Measured properties

## Mg (P63/mmc, hcp, for Mg, along c)
Measured results
diffusion prefactor D0: 1 cm²/s

## Ca0.16Zr0.84O1.84 (16 mol% CaO stabilized, for Zr)
Measured results
diffusion prefactor D0: 1.97 cm²/s

## Au (dilute, for Ni)
Measured results
diffusion prefactor D0: 0.25 cm²/s

## Si (Fd-3m, diamond, for Si, 1128 to 1448 K)
Measured results
diffusion prefactor D0: 154 cm²/s

## Ag2S (for Ag, 473 to 723 K)
Measured results
diffusion prefactor D0: 0.00039 cm²/s

## Ti (β, chemical interdiffusion, 0-10 at% V, for V, 1173 to 1573 K)
Measured results
diffusion prefactor D0: 0.0125 cm²/s

## Si (intrinsic, isoconcentration diffusion, for As)
Measured results
diffusion prefactor D0: 60 cm²/s

## In2O3 (film, oxide on InSb, from oxidation, for In, 581 to 680 K)
Measured results
diffusion prefactor D0: 0.0078 cm²/s

## V (polycrystal, for Zr, 1578 to 1888 K)
Measured results
diffusion prefactor D0: 81 cm²/s

## Ag2S (powder, β, for S, 393 to 414 K)
Measured results
diffusion prefactor D0: 0.24 cm²/s

## Cr0.111Fe0.259Ni0.630 (polycrystal, for Fe, 1286 to 1536 K)
Measured results
diffusion prefactor D0: 1.1 cm²/s

## Zn (for Zn, in the basal plane, 593 to 688 K)
Measured results
diffusion prefactor D0: 0.18 cm²/s

## Ca5(PO4)3F (fluorapatite, chemical diffusion from silicate melt, mean of directions, for Sr, 1173 to 1523 K)
Measured results
diffusion prefactor D0: 412 cm²/s

## Sn (for Co, 413 to 490 K)
Measured results
diffusion prefactor D0: 5.5 cm²/s

## Pt (for Pt, 1598 to 1873 K)
Measured results
diffusion prefactor D0: 0.33 cm²/s

## FeS (P63/mmc, NiAs type, for Fe, in the basal plane, 623 to 970 K)
Measured results
diffusion prefactor D0: 0.00029 cm²/s

## Fe (α, solid solution, for B)
Measured results
diffusion prefactor D0: 0.012 cm²/s

## Cu0.417Zn0.583 (γ brass, interdiffusion, for Zn, 648 to 923 K)
Measured results
diffusion prefactor D0: 0.0245 cm²/s

## Fe (α, highly purified Fe, low-moisture H2, for H)
Measured results
diffusion prefactor D0: 0.000604 cm²/s

## Si (intrinsic (low dopant concentration), for B)
Measured results
diffusion prefactor D0: 0.76 cm²/s

## Fe (Fm-3m, γ, fcc, for Fe)
Measured results
diffusion prefactor D0: 0.6 cm²/s

## Ti (polycrystal, beta, for Sc, 1213 to 1863 K)
Measured results
diffusion prefactor D0: 0.004 cm²/s

## Cu0.988In0.012 (polycrystal, for Cu, 1005 to 1145 K)
Measured results
diffusion prefactor D0: 0.6 cm²/s

## SiC (for Cr, 1973 to 2173 K)
Measured results
diffusion prefactor D0: 0.23 cm²/s